Values from experiment

| formula | pressure slope of the gap [meV/GPa], lab-measured |
|---|---|
| GaAs (direct, conduction minimum at Gamma) | 117 |
| InN (P63mc, wurtzite) | 27 |
| S (orthorhombic, indirect gap, up to 25 GPa, optical absorption, 298 K) | -74 |
| TiO2 (P42/mnm, rutile, indirect edge, wavelength-modulated absorption, 298 K) | 11.9 |
| AlSb (F-43m, (100) minimum) | -16 |
| InN (P63mc, wurtzite) | 31 |
| In0.53Ga0.47As (linear coefficient of quadratic fit, band-edge luminescence peak, photoluminescence under hydrostatic pressure, 300 K) | 110 |
| CdTe (F-43m, zincblende, direct gap) | 80 |
| GaAs (direct gap, linear expression, 300 K) | 105 |
| PbS (optical absorption edge shift) | -80 |
| Al0.70Ga0.30As (indirect gap, photoluminescence) | -15 |
| InAs (300 K) | 100 |
| CuCl | 18 |
| ZnSnAs2 (absorption) | 82 |
| GaSb (direct gap) | 140 |
| Te (light polarized perpendicular to c, to 2 kbar, optical absorption edge) | -280 |
| Bi2Te3 | -20 |
| AlSb (indirect) | -15 |
| InSb (direct gap at zone centre) | 150 |
| GaAs (direct, Gamma1c conduction-band minimum) | 110 |
| SiC (F-43m, 3C, reanalysed experimental data, absorption edge) | -3.4 |
| ZnTe | 105 |
| TlSe (I4/mcm, TlSe type, indirect, optical absorption under pressure) | -200 |
| ZnSe | 70 |
| PbSe (direct gap, spontaneous emission peak shift, 77 K) | -92 |
| GaP (indirect, (100) minimum) | -17 |
| GaN (P63mc, wurtzite) | 42 |
| InAs (direct gap) | 100 |
| PbSe (direct gap, 300 K) | -86 |
| InP (direct gap, linear coefficient, absorption and photoluminescence, 298 K) | 84 |
| ZnTe (direct gap, linear coefficient of quadratic fit) | 104 |
| Hg0.905Cd0.095Te (signed Gamma6-Gamma8 gap E0) | 104 |